In the laboratory, AgCl (Fm-3m, rocksalt, Debye-Hückel defect interactions included, for Ag) shows a Frenkel pair formation energy of 1.4 eV.